Researchers measured La0.75Ca0.25MnO3 (perovskite) and found that its saturation moment per atom is 0.626 μB.

Researchers measured Ba2FeMoO6 (Fm-3m, polycrystal, double perovskite, high-field value, low temperature) and found that its saturation moment per atom is 0.3 μB.

When Cu2OSeO3 (P213, 5 K) is measured, the saturation moment per atom is 0.151 μB.

When Na5Cr3F14 (chiolite type) is measured, the saturation moment per atom is 0.135 μB.

Researchers measured Co2FeAl (Fm-3m, polycrystal, Heusler, 4.2 K) and found that its saturation moment per atom is 1.3 μB.

Researchers measured RhMn0.55Sb0.45 (P4/mmm, L1_0) and found that its saturation moment per atom is 0.88 μB.

When Nd(Co0.89Fe0.11)9Si2 (I41/amd) is measured, the saturation moment per atom is 0.9975 μB.

Researchers measured Eu3Fe5O12 (Ia-3d, garnet, 0 K) and found that its saturation moment per atom is 0.13 μB.

Researchers measured Er1.2Pr0.8Co13Mn4 (P63/mmc, Th2Ni17 type, 4.2 K) and found that its saturation moment per atom is 0.7653 μB.

When Y3Fe5O12 (Ia-3d, garnet) is measured, the saturation moment per atom is 0.235 μB.

Researchers measured Fe0.96Ir0.04 (0 K) and found that its saturation moment per atom is 2.25 μB.

Researchers measured Eu2SiO4 (powder, orthorhombic, 0 K) and found that its saturation moment per atom is 1.71 μB.

Researchers measured Ti0.98Co0.02O2 (film, anatase, sputtered, UHV annealed) and found that its saturation moment per atom is 0.00733 μB.

Researchers measured MnP (0 K) and found that its saturation moment per atom is 0.65 μB.

Researchers measured Ni (approximate, bulk) and found that its saturation moment per atom is 0.55 μB.

When MnAu2 (field-induced ferromagnetic state, above 20 kOe) is measured, the saturation moment per atom is 1.16 μB.

When Pr2Fe4Co10B (powder, extrapolated to 1/H = 0, 295 K) is measured, the saturation moment per atom is 1.53 μB.

Researchers measured Ni0.973Sn0.027 (extrapolated to 0 K) and found that its saturation moment per atom is 0.49 μB.

Researchers measured NiFe1.55Al0.45O4 (quenched from 1350 C, extrapolated to 0 K) and found that its saturation moment per atom is 0.17 μB.

Researchers measured EuO (cubic, low temperature) and found that its saturation moment per atom is 3.5 μB.

When Y2Fe14B (tetragonal, 4.2 K) is measured, the saturation moment per atom is 1.85 μB.

When Mn3O4 (I41/amd, α, hausmannite) is measured, the saturation moment per atom is 0.221 μB.

When Gd2Fe14B (at 2 T, 4.2 K) is measured, the saturation moment per atom is 1.11 μB.

Researchers measured FeH0.7 (ε (hcp)) and found that its saturation moment per atom is 1.31 μB.

When NiMnSb (film, 220 nm thick film, 4.2 K) is measured, the saturation moment per atom is 1.3 μB.

Researchers measured Fe0.65Co0.35 (peak of Pauling-Slater curve) and found that its saturation moment per atom is 2.426 μB.

When Mg0.8Zn0.2Fe2O4 is measured, the saturation moment per atom is 0.429 μB.

Researchers measured Fe (bcc) and found that its saturation moment per atom is 2.216 μB.

When USb0.8Te0.2 is measured, the saturation moment per atom is 1.29 μB.

Researchers measured Tb3Fe28.0Cr1.0H4.2 (C2/m, powder, 4.2 K) and found that its saturation moment per atom is 0.691 μB.